Reported measurements

By experiment, one obtains for SrCl2 (cast, smoothed values, near peak at diffuse transition, 1000 K) a linear thermal expansion coefficient of 75.2 10⁻⁶/K.

By experiment, one obtains for Co (P63/mmc, hexagonal close-packed (ε), 298 K) a linear thermal expansion coefficient of 13 10⁻⁶/K.

Measurements on Ge (80 K) yield a linear thermal expansion coefficient of 1.05 10⁻⁶/K.

By experiment, one obtains for Ca0.98Mn0.87Mg0.10SiO4 (glaucochroite, Pbnm setting, along b, 298 to 1073 K) a linear thermal expansion coefficient of 10 10⁻⁶/K.